Values from experiment

formula, source, melting point [°C]
K3InI6 (incongruent), experimental, 170
UMn2 (fcc), experimental, 1120
K2BiBr5 (incongruent), experimental, 450
"Y3Al5O12 (Ia-3d, garnet, Nd-doped)", experimental, 1970
"As (α (grey), hexagonal, under 3.6 MPa pressure, sublimes at ambient)", experimental, 817
Gd2O3 (monoclinic), experimental, 2330
HgCl (tetragonal), experimental, 543
"Li (Im-3m, bcc)", experimental, 179
BiCl3, experimental, 233
KBO2, experimental, 950
ReF7 (cubic), experimental, 48
CaSn3, experimental, 623
"Al3Ti (I4/mmm, tI8)", experimental, 1390
"Hg3TeI4 (cubic, incongruent, peritectic)", experimental, 273
"La2Be2O5 (C2/c, monoclinic)", experimental, 1360
CrF5, experimental, 30